formula	heat capacity (measured) [J/(mol K)]
Ce (293 K)	24.63
CoAsS (mean over range, 283 to 373 K)	68.7